According to lab measurements, (ThO2)0.94(Y2O3)0.06 (Fm-3m, fluorite, oxygen pressure below 1e-5 atm, for O, 1073 to 1373 K) has an activation energy of ionic conduction of 1.2 eV.

According to lab measurements, LiI(H2O)3 (polycrystal, for Li, 293 to 333 K) has an activation energy of ionic conduction of 1.07 eV.

In the laboratory, PbCl2 shows an activation energy of ionic conduction of 0.477 eV.

According to lab measurements, KCl (613 to 913 K) has an activation energy of ionic conduction of 1.9 eV.

In the laboratory, Li7P3S11 (densified glass-ceramic of composition 70Li2S-30P2S5, for Li) shows an activation energy of ionic conduction of 0.18 eV.

In the laboratory, AgBr (lower temperature range, probably extrinsic, for Ag, 448 to 573 K) shows an activation energy of ionic conduction of 0.82 eV.

According to lab measurements, Na2CuP1.5As0.5O7 (ceramic, 88% dense, from ln(sigma T), for Na, 533 to 653 K) has an activation energy of ionic conduction of 0.6 eV.

According to lab measurements, Li9.6P3S12 (tetragonal, for Li) has an activation energy of ionic conduction of 0.26 eV.

In the laboratory, Ce0.95Ca0.05O1.95 (Fm-3m, ceramic, fluorite, for O) shows an activation energy of ionic conduction of 0.93 eV.

In the laboratory, Gd0.2Ce0.8O1.9 (ceramic, total conductivity in air, sintered at 1450 C, for O) shows an activation energy of ionic conduction of 0.77 eV.

According to lab measurements, NaClO3 (extrinsic, for Na) has an activation energy of ionic conduction of 0.18 eV.

According to lab measurements, (ZrO2)0.9(Sc2O3)0.1 (cubic fluorite, for O) has an activation energy of ionic conduction of 0.65 eV.

According to lab measurements, La0.95Tb0.05NbO4 (I41/a, ceramic, tetragonal scheelite, total conductivity (grain plus grain boundary), wet air, above 500 C, from ln(sigma T), for H) has an activation energy of ionic conduction of 0.56 eV.

In the laboratory, HSbTeO6(H2O) (for H) shows an activation energy of ionic conduction of 0.44 eV.

In the laboratory, AgI (β, along a, 293 to 363 K) shows an activation energy of ionic conduction of 0.4 eV.

In the laboratory, LaAlO3 (perovskite, oxide ion migration, lightly Ca-doped (0.27-0.8% of La), for O) shows an activation energy of ionic conduction of 0.74 eV.